Measured properties

Q: What monoclinic angle β has been measured for CaZnSiO4(H2O) (clinohedrite)?
A: 103.26 °.

Task: give the experimental result for TcOF4 (monoclinic).
Answer: monoclinic angle β 114 °